Laboratory data

| formula | hole mass [m_e], measured |
|---|---|
| GaSb (p-type, cyclotron mass, B along [111], heavy holes) | 0.43 |